ReSi1.75 and Zn₂SiO₄ have energy gaps of 0.15 and 5.4 eV, respectively.